Values from experiment

Q: What activation energy of diffusion has been measured for Fe (γ, for Fe)?
A: 280 kJ/mol.

Task: give the experimental result for Fe0.94Zn0.06 (α, chemical diffusion, paramagnetic region, for Zn, 1072 to 1169 K).
Answer: activation energy of diffusion 239.9 kJ/mol

Task: give the experimental result for Ti (β, low-temperature term of two-exponential fit, for Ta, 1300 to 1900 K).
Answer: activation energy of diffusion 151 kJ/mol

Q: What activation energy of diffusion has been measured for Al2O3 (for O, 1773 to 2053 K)?
A: 635.5 kJ/mol.

Task: give the experimental result for Nb (bcc, for Nb, 1354 to 2690 K).
Answer: activation energy of diffusion 395.6 kJ/mol

Q: What activation energy of diffusion has been measured for Ag0.864Cd0.136 (for Cd, 773 to 1173 K)?
A: 161.7 kJ/mol.

Q: What activation energy of diffusion has been measured for Cu3Sn (ε, tracer, bulk, for Sn)?
A: 79.7 kJ/mol.

Task: give the experimental result for Fe0.9V0.1 (α, chemical diffusion, for V, 1223 to 1523 K).
Answer: activation energy of diffusion 224.2 kJ/mol

Task: give the experimental result for Ni64Zr36 (amorphous, approximate, at H/M = 0.05, for H).
Answer: activation energy of diffusion 40 kJ/mol

Q: What activation energy of diffusion has been measured for Ba0.5Sr0.5Co0.8Fe0.2O3 (oxygen-deficient (3-delta), ambipolar approximately self-diffusion, 0.21/0.02 bar O2 gradient, for O, 953 to 1213 K)?
A: 83.2 kJ/mol.

Q: What activation energy of diffusion has been measured for Fe (Im-3m, α, for Fe)?
A: 239 kJ/mol.

Task: give the experimental result for Th (Fm-3m, α, fcc, infinite dilution, for H).
Answer: activation energy of diffusion 40.8 kJ/mol

Task: give the experimental result for Al2O3 (oxygen partial pressure about 0.21, for Fe).
Answer: activation energy of diffusion 318 kJ/mol

Task: give the experimental result for Cu2O (for In, 1073 to 1323 K).
Answer: activation energy of diffusion 140.3 kJ/mol

Task: give the experimental result for Ge (for Ga).
Answer: activation energy of diffusion 297 kJ/mol

Q: What activation energy of diffusion has been measured for Fe (α (ferrite), for C)?
A: 84 kJ/mol.

Task: give the experimental result for U0.9Zr0.1 (polycrystal, for U, 1073 to 1313 K).
Answer: activation energy of diffusion 92.1 kJ/mol

Task: give the experimental result for Pb0.654Tl0.346 (polycrystal, for Pb, 479 to 596 K).
Answer: activation energy of diffusion 102.7 kJ/mol

Task: give the experimental result for Mg2SiO4 (olivine, for O, along [100]).
Answer: activation energy of diffusion 416 kJ/mol

Task: give the experimental result for Zn (P63/mmc, hcp, bulk self-diffusion, for Zn).
Answer: activation energy of diffusion 91.7 kJ/mol

Q: What activation energy of diffusion has been measured for Ni0.75Sb0.25 (polycrystal, β, for Ni, 873 to 1272 K)?
A: 69.1 kJ/mol.

Q: What activation energy of diffusion has been measured for Pt0.8Co0.2 (near-surface region of (111) crystal, from segregation kinetics fit, for Co)?
A: 327 kJ/mol.

Q: What activation energy of diffusion has been measured for Y0.24Zr0.88O2.12 (Fm-3m, ceramic, cubic fluorite, sintered at 2200 C, for O)?
A: 47.7 kJ/mol.

Task: give the experimental result for Cr0.295Ni0.705 (polycrystal, for Fe, 1286 to 1536 K).
Answer: activation energy of diffusion 287 kJ/mol